Laboratory data

According to lab measurements, Zr (298 K) has a thermal conductivity of 19.7 W/(m K).
In the laboratory, Ru (273 K) shows a thermal conductivity of 131 W/(m K).
According to lab measurements, Pr (polycrystal, 173.2 K) has a thermal conductivity of 9.9 W/(m K).
In the laboratory, MgAl2O4 (approximate value, 298 K) shows a thermal conductivity of 25 W/(m K).
According to lab measurements, C (Fd-3m, film, diamond, microcrystalline CVD film, reduced by grain boundaries and defects) has a thermal conductivity of 100 W/(m K).
According to lab measurements, Hf (α, 673 K) has a thermal conductivity of 20.7 W/(m K).
According to lab measurements, C (diamond, type I, 273 K) has a thermal conductivity of 1000 W/(m K).
According to lab measurements, CsBi4Te6 (along b, 250 K) has a thermal conductivity of 1.48 W/(m K).